Reported measurements

- In (150 um thick sample, 275 K): thermal conductivity (measured) 0.8 W/(cm K)
- Zr (purity at least 99.9%, 5 K): thermal conductivity (measured) 0.549 W/(cm K)
- Fe (273 K): thermal conductivity (measured) 0.837 W/(cm K)
- Sb (polycrystal, coarse-grained, 90 K): thermal conductivity (measured) 0.4519 W/(cm K)
- Si3N4 (ceramic, 298 K): thermal conductivity (measured) 0.12 W/(cm K)
- Pb (4.2 K): thermal conductivity (measured) 20 W/(cm K)
- ZrSiO4 (zircon, natural crystal with some impurity, in the basal plane, 361.2 K): thermal conductivity (measured) 0.0418 W/(cm K)
- Al2O3 (ceramic, sintered): thermal conductivity (measured) 0.29 W/(cm K)
- C (graphite, pyrolytic graphite, oriented crystallites, in the basal plane): thermal conductivity (measured) 2 W/(cm K)
- KH2PO4 (145.9 K): thermal conductivity (measured) 0.0138 W/(cm K)
- CdTe (zincblende, 300 K): thermal conductivity (measured) 0.07 W/(cm K)
- Mg2SiO4 (ceramic, sintered, bulk density 2.8 g/cm3, 298 K): thermal conductivity (measured) 0.034 W/(cm K)
- Sn (purity at least 99.9%, 80 K): thermal conductivity (measured) 0.91 W/(cm K)
- Mo (provisional value, 298.2 K): thermal conductivity (measured) 1.38 W/(cm K)
- AgGaSe2 (I-42d, chalcopyrite): thermal conductivity (measured) 0.011 W/(cm K)
- TiC (sample density 4.77 g/cm3, 1602 K): thermal conductivity (measured) 0.439 W/(cm K)
- Co0.07Fe2.93O4 (annealed, vacancy concentration 8e18 cm-3, 143.21 K): thermal conductivity (measured) 0.041 W/(cm K)
- TaGe2: thermal conductivity (measured) 0.35 W/(cm K)
- SiC (4H): thermal conductivity (measured) 4 W/(cm K)
- U (Cmcm, polycrystal, alpha, randomly oriented grains, 298 K): thermal conductivity (measured) 0.25 W/(cm K)
- Si (solid near melting point): thermal conductivity (measured) 0.21 W/(cm K)
- Ge (doped, electrical conductivity 1000 S/cm, 298 K): thermal conductivity (measured) 0.636 W/(cm K)
- InP (F-43m, zincblende, n-type, 7e15 to 2e17 cm-3 at 300 K, macrocrystalline, 500 K): thermal conductivity (measured) 0.3 W/(cm K)
- Ga0.1In0.9Sb (polycrystal, 300 K): thermal conductivity (measured) 0.075 W/(cm K)